Laboratory data

Researchers measured ZnO (wurtzite) and found that its piezoelectric coefficient e33 is 1.32 C/m². When LiGaO2 (orthorhombic) is measured, the piezoelectric coefficient e33 is 0.88 C/m². When ZnO (298 K) is measured, the piezoelectric coefficient e33 is 1.14 C/m². When LiTaO3 (298 K) is measured, the piezoelectric coefficient e33 is 1.4 C/m². Researchers measured Al0.97Sc0.03N (film, c-textured film) and found that its piezoelectric coefficient e33 is 1.66 C/m². Researchers measured Pb(Mg0.2233Nb0.4467Ti0.33)O3 ([001]-poled, multidomain, macroscopic 4mm, 298 K) and found that its piezoelectric coefficient e33 is 20.3 C/m². When BaTiO3 (ceramic, poled ceramic) is measured, the piezoelectric coefficient e33 is 18.6 C/m². When BaTiO3 (ceramic, poled along 3) is measured, the piezoelectric coefficient e33 is 17.5 C/m². When AlN (P63mc, wurtzite, 298 K) is measured, the piezoelectric coefficient e33 is 1.55 C/m². When ZnO (Li-doped, high resistivity, 800 C annealed) is measured, the piezoelectric coefficient e33 is 1.321 C/m². Researchers measured Ba0.4Na0.2NbO3 (mm2) and found that its piezoelectric coefficient e33 is 4.15 C/m². When ZnS (P63mc, wurtzite) is measured, the piezoelectric coefficient e33 is 0.265 C/m². Researchers measured CdSe (P63mc, wurtzite) and found that its piezoelectric coefficient e33 is 0.32 C/m². Researchers measured BaTiO3 (ceramic, poled, 298 K) and found that its piezoelectric coefficient e33 is 17.5 C/m². When KNbO3 (orthorhombic perovskite, polar axis c, 295 K) is measured, the piezoelectric coefficient e33 is 4.4 C/m². Researchers measured ZnS (P63mc, wurtzite) and found that its piezoelectric coefficient e33 is 0.339 C/m². Researchers measured LiNbO3 and found that its piezoelectric coefficient e33 is 1.894 C/m². Researchers measured PbTiO3 and found that its piezoelectric coefficient e33 is 5 C/m².